Experimental results

| compound | unit cell, measured |
|---|---|
| Zr (ω (hexagonal), metastable after pressure release) | a = 5.04 Å, c = 3.11 Å |